Experimental results

W | experimental | bulk modulus 299 GPa
Al2SiO5 (Pnma, sillimanite, Reuss average of single-crystal stiffnesses) | experimental | bulk modulus 166.4 GPa
Fe3Al2Si3O12 (Ia-3d, almandine, isothermal) | experimental | bulk modulus 175 GPa
BeO (polycrystal average from single-crystal values, 298 K) | experimental | bulk modulus 265 GPa
Mn1.62Fe1.38Al2Si3O12 (garnet, adiabatic, 298 K) | experimental | bulk modulus 177.7 GPa
GdBa2Cu3O7 (powder, oxygen-deficient O7-δ) | experimental | bulk modulus 155 GPa
Fe2SiO4 (spinel, isothermal) | experimental | bulk modulus 192 GPa
Er (isothermal) | experimental | bulk modulus 44.9 GPa
KI (zero-temperature value, 0 K) | experimental | bulk modulus 12.8 GPa
Ti (220 K) | experimental | bulk modulus 108 GPa
LiScSi2O6 (P21/c, clinopyroxene P21/c, high-pressure phase) | experimental | bulk modulus 85 GPa
Os | experimental | bulk modulus 426 GPa
Mg2SiO4 (Imma, wadsleyite) | experimental | bulk modulus 174 GPa
YBa2Cu3O7 (adiabatic; optimal oxygen content, O7-δ) | experimental | bulk modulus 125 GPa
YBa2Cu3O6.6 (Birch fit at low pressure with B' = 47) | experimental | bulk modulus 100 GPa
YH3 | experimental | bulk modulus 77.5 GPa
V2O3 | experimental | bulk modulus 173.5 GPa
CsBr | experimental | bulk modulus 16.7 GPa
MgSiO3 (orthorhombic perovskite) | experimental | bulk modulus 254 GPa
Mg (hexagonal, derived from measured stiffnesses, Voigt and Reuss averages equal, 80 K) | experimental | bulk modulus 36.7 GPa
Cr2AlC (MAX 211) | experimental | bulk modulus 166 GPa
Mg1.8Fe0.2SiO4 (Imma, wadsleyite, adiabatic, anhydrous) | experimental | bulk modulus 172 GPa
NH4Al(SO4)2(H2O)12 (cubic, adiabatic, from single-crystal constants, 298 K) | experimental | bulk modulus 15.67 GPa
Kr (Fm-3m, fcc) | experimental | bulk modulus 3.5 GPa